Reported measurements

By experiment, one obtains for Te (trigonal) an exciton binding energy of 0.0012 eV.

Measurements on KCl yield an exciton binding energy of 0.9 eV.

By experiment, one obtains for KCl (n=1, hydrogenic series fit, 78 K) an exciton binding energy of 0.94 eV.

By experiment, one obtains for NaF (n=1, hydrogenic series fit, 25 K) an exciton binding energy of 1.5 eV.